UIr2Zn20 is a metal (E_g = 0 eV).

Ir3Y is a metallic conductor, and has no band gap.

B4Ir4Tm is a metal (E_g = 0 eV).

For Ir3Th, the band gap is zero.